{"formula": "InAs", "source": "experimental", "Debye temperature [K]": 247}
{"formula": "Fe (best fit of Debye curve to heat capacity over the range, calorimetric, 32 to 95 K)", "source": "experimental", "Debye temperature [K]": 453}
{"formula": "Pb (Debye fit near T = 0.3 theta, calorimetric)", "source": "experimental", "Debye temperature [K]": 85}
{"formula": "Ni (low-temperature limit, calorimetric, 1 to 19 K)", "source": "experimental", "Debye temperature [K]": 456}
{"formula": "Al (effective value at T, electronic specific heat not subtracted, calorimetric, 20 K)", "source": "experimental", "Debye temperature [K]": 412}
{"formula": "Fe (bcc)", "source": "experimental", "Debye temperature [K]": 420}
{"formula": "Cu (from room-temperature elastic data, elastic)", "source": "experimental", "Debye temperature [K]": 332}
{"formula": "PbF2 (Fm-3m, CaF2 type, diffraction, 298 K)", "source": "experimental", "Debye temperature [K]": 260}
{"formula": "Th (from heat capacity near T = half theta, calorimetric)", "source": "experimental", "Debye temperature [K]": 140}
{"formula": "KI (from measurements near half the Debye temperature)", "source": "experimental", "Debye temperature [K]": 173}
{"formula": "AlN", "source": "experimental", "Debye temperature [K]": 850}
{"formula": "Ta (calorimetric)", "source": "experimental", "Debye temperature [K]": 230}
{"formula": "K2CuF4 (tetragonal, Hill average of measured single-crystal constants, elastic, 298 K)", "source": "experimental", "Debye temperature [K]": 328.3}
{"formula": "B (from low-temperature data, not below 0.01 K)", "source": "experimental", "Debye temperature [K]": 1480}
{"formula": "Pt (bulk value)", "source": "experimental", "Debye temperature [K]": 234}
{"formula": "Bi (polycrystal, from polycrystalline elastic constants, isotropic averaging, elastic)", "source": "experimental", "Debye temperature [K]": 111}
{"formula": "CaB6", "source": "experimental", "Debye temperature [K]": 1085}
{"formula": "Ba8Ni5.8Ge40.2 (calorimetric)", "source": "experimental", "Debye temperature [K]": 269}
{"formula": "CsBr (Pm-3m, CsCl type, diffraction, 298 K)", "source": "experimental", "Debye temperature [K]": 118}
{"formula": "ZnSnAs2 (extrapolated to 0 K, calorimetric)", "source": "experimental", "Debye temperature [K]": 266.4}
{"formula": "Ag (approximate value)", "source": "experimental", "Debye temperature [K]": 220}
{"formula": "La (limiting value at 0 K; ultrasonic or calorimetric, not stated which)", "source": "experimental", "Debye temperature [K]": 154}
{"formula": "AlN (powder, hexagonal, fit to 5-75 K heat capacity, calorimetric)", "source": "experimental", "Debye temperature [K]": 825}
{"formula": "Tb (P63/mmc, hcp, diffraction, 298 K)", "source": "experimental", "Debye temperature [K]": 178}
{"formula": "Ca (α, fcc, 298 K)", "source": "experimental", "Debye temperature [K]": 230}
{"formula": "Fe (α, calorimetric)", "source": "experimental", "Debye temperature [K]": 477}
{"formula": "Ge (Fd-3m, diamond, from specific heat between θ/2 and θ, calorimetric)", "source": "experimental", "Debye temperature [K]": 400}
{"formula": "Mg3TeO6", "source": "experimental", "Debye temperature [K]": 320}
{"formula": "Au (approximate value)", "source": "experimental", "Debye temperature [K]": 177}
{"formula": "Ni74.75Al25.25 (Pm-3m, Cu3Au type, from fit at 10 to 15 K, calorimetric)", "source": "experimental", "Debye temperature [K]": 462}
{"formula": "K (metallic K)", "source": "experimental", "Debye temperature [K]": 91}
{"formula": "RbCl (Fm-3m, rock salt, Hill average of single-crystal elastic constants, elastic, 300 K)", "source": "experimental", "Debye temperature [K]": 166.9}